Experimental results

## TiC (Fm-3m, rock salt)
Measured results
Poisson's ratio: 0.18

## B4C (ceramic, hot-pressed, 97% purity, about 99% dense, unstressed, 298 K)
Measured results
Poisson's ratio: 0.19

## CaLa2S4 (I-43d, ceramic, cubic Th3P4 type)
Measured results
Poisson's ratio: 0.26

## Mg2SiO4 (polycrystal, orthorhombic, 293 K)
Measured results
Poisson's ratio: 0.24

## ReO3 (cubic, Hill average from single-crystal elastic constants, 354 K)
Measured results
Poisson's ratio: 0.31

## Ni (polycrystal, unmagnetised, soft, approximate, 293 K)
Measured results
Poisson's ratio: 0.31

## W (Im-3m, bcc, 298 K)
Measured results
Poisson's ratio: 0.25

## Cu (annealed, 73 K)
Measured results
Poisson's ratio: 0.34

## Al (polycrystal, 99.996% Al, annealed)
Measured results
Poisson's ratio: 0.33

## AgI (P63mc, wurtzite, Hill average of measured single-crystal constants, 298 K)
Measured results
Poisson's ratio: 0.41

## Cu
Measured results
Poisson's ratio: 0.33

## SiO2 (α-quartz, adiabatic, Hill average from single-crystal elastic constants, 298 K)
Measured results
Poisson's ratio: 0.077